Values from experiment

composition & method & thermal conductivity [W/(m K)] \\
\hline
Pd (Fm-3m, fcc) & experiment & 76.1 \\
In1.98Co0.02O3 (polycrystal, 473 K) & experiment & 3.5 \\
LiF (Fm-3m, 1000 K) & experiment & 3.5 \\
TiC (1773 K) & experiment & 44 \\
Th (fcc, 298 K) & experiment & 54 \\
Ti2AlN (sample b, lower residual resistivity ratio, 298 K) & experiment & 34 \\
Pb0.89Sn0.11Te0.89Se0.11 (total, n-type, carrier density 4.0-4.8e19 per cm3, 298 K) & experiment & 2.36 \\
Si (400 K) & experiment & 105.1 \\
Fe (polycrystal, commercially pure ingot iron, about 99.9%, 373 K) & experiment & 66.9 \\
Yb2Zr2O7 (Fm-3m, ceramic, fluorite, corrected for 2-5% porosity, 293 K) & experiment & 1.97 \\
LaCoO3 (300 K) & experiment & 1 \\
Pt (400 K) & experiment & 72 \\
Al2O3 (R-3c, α, 298 K) & experiment & 25 \\
YbB6 (cubic) & experiment & 25.1 \\
MgAl2O4 (Fd-3m, spinel, 673 K) & experiment & 10 \\
Al (99.75% pure, 573 K) & experiment & 222.13 \\